Laboratory data

By experiment, one obtains for Ta2N (hexagonal) a density of 15.86 g/cm³. By experiment, one obtains for BN (layered, graphite-like) a density of 2.25 g/cm³. Measurements on Zn2Mn(SiO4)(OH)2 (hodgkinsonite, monoclinic) yield a density of 4.06 g/cm³. Measurements on Pb (specific gravity 60/60 F, 289 K) yield a density of 11.337 g/cm³. By experiment, one obtains for LiAlSi2O6 (spodumene) a density of 3.13 g/cm³. By experiment, one obtains for P2O5 (tetragonal) a density of 2.89 g/cm³. Measurements on Sr3B16O27(H2O)5 (veatchite) yield a density of 2.69 g/cm³. Measurements on Mo2N (β, tetragonal) yield a density of 9.3 g/cm³. Measurements on TaC (fcc) yield a density of 14.5 g/cm³. By experiment, one obtains for Cd (rounded value, 298 K) a density of 8.6 g/cm³. Measurements on KAl11O17 (P63/mmc, β-alumina) yield a density of 3.3 g/cm³. Measurements on CaSc2O4 yield a density of 3.89 g/cm³. Measurements on Cu11(VO4)6O2 (P-1, fingerite, from X-ray cell) yield a density of 4.776 g/cm³. Measurements on FeAsO4(H2O)2 (Pbca, scorodite) yield a density of 3.2 g/cm³. By experiment, one obtains for LaSi2 (tetragonal) a density of 5.14 g/cm³. By experiment, one obtains for Sr2ScSbO6 (tetragonal) a density of 5.49 g/cm³. By experiment, one obtains for SiC (4H) a density of 3.211 g/cm³. Measurements on KAl3(SO4)2(OH)6 (alunite) yield a density of 2.69 g/cm³. By experiment, one obtains for CaSiO3 (P-1, pseudowollastonite) a density of 2.905 g/cm³. By experiment, one obtains for FeY4S7 (C2/m, Y5S7 type) a density of 4.04 g/cm³. Measurements on SiO2 (quartz, approximate average for gem material, from specific gravity) yield a density of 2.65 g/cm³. Measurements on PbTeO3 (tetragonal, calculated from X-ray cell) yield a density of 7.531 g/cm³. Measurements on GdB4 yield a density of 6.47 g/cm³. Measurements on Al2O3 yield a density of 4.05 g/cm³. By experiment, one obtains for AsS (P21/c, realgar, specific gravity of mineral) a density of 3.5 g/cm³. Measurements on BeO (ceramic, 99.6% purity) yield a density of 2.9 g/cm³. By experiment, one obtains for Ca(OH)2 (298 K) a density of 2.3 g/cm³. By experiment, one obtains for Cs3MnCl5 (I4/mcm, Cs3CoCl5 type, directly measured) a density of 3.35 g/cm³. Measurements on Fe (P63/mmc, hcp, equation-of-state fit extrapolated to zero pressure) yield a density of 8.332 g/cm³. By experiment, one obtains for MnO(OH) (manganite, specific gravity) a density of 4.3 g/cm³. By experiment, one obtains for GaF3 (sample heated in F2 at 630 C) a density of 4.47 g/cm³. By experiment, one obtains for Na6(AlO2)6(SiO2)30(H2O)24 (clinoptilolite) a density of 2.16 g/cm³.